Values from experiment

When SrTiO3 (perovskite, from unit-cell volume) is measured, the density is 5.12 g/cm³.
When MoC (hexagonal, theoretical density, approximate) is measured, the density is 8.8 g/cm³.
When RuAsSb (Pnnm, loellingite, 298 K) is measured, the density is 8.45 g/cm³.
Researchers measured CdSO4(H2O) (293 K) and found that its density is 3.79 g/cm³.
When Na12Al12Si12O48(H2O)27 (zeolite A, hydrated) is measured, the density is 1.99 g/cm³.
When Sc (α, 300 K) is measured, the density is 3 g/cm³.
When CdS (P63mc, greenockite, specific gravity of mineral) is measured, the density is 4.8 g/cm³.
When Na2BeSi2O6 (Fdd2, chkalovite) is measured, the density is 2.662 g/cm³.
When GaSb (F-43m, sphalerite, X-ray density) is measured, the density is 5.65 g/cm³.
Researchers measured Li4SiO4 (ceramic, biphasic sample with nominal 10 mol% Li2TiO3) and found that its density is 2.391 g/cm³.
When U (P42/mnm, β, 941 to 1048 K) is measured, the density is 18.13 g/cm³.
When N2H5NO3 (solid) is measured, the density is 1.66 g/cm³.